Values from experiment

formula	Poisson's ratio (measured)
SiC (ceramic, hot isostatically pressed)	0.16
Si3N4 (ceramic, hot isostatically pressed, 99 to 100% dense)	0.23
SiC (ceramic, cubic, polycrystal average computed from measured single-crystal data, 293 K)	0.181
Cu0.69Zn0.31 (polycrystal, brass, 68% Cu, 298 K)	0.35
ZnSe	0.3
Cu0.683Ni0.317 (polycrystal, 298 K)	0.34
GeSe4 (amorphous)	0.27
Si3N4 (ceramic)	0.286
Au (293 K)	0.44
Mg2SiO4 (polycrystal, forsterite, nonporous synthetic aggregate, 298 K)	0.247
Si3N4 (amorphous, film, stoichiometric film)	0.27
SiC (ceramic, hot pressed, typical value)	0.17
Ir (-S12/S11, from single-crystal elastic constants, along [100], 298 K)	0.3
CaSO4 (anhydrite, isotropic polycrystalline average)	0.27
Mg	0.277
Eu3Fe5O12 (garnet, Hill average of single-crystal stiffnesses, 298 K)	0.293